compound, source, static permittivity
"La2Ti2O7 ((110) layered perovskite, at microwave frequency)", measured, 47
"Ba(Yb0.5Ta0.5)O3 (ceramic, microwave frequency)", measured, 39.7